Laboratory data

- ZnSe (F-43m, at 3000 nm, zincblende): refractive index (experimental) 2.4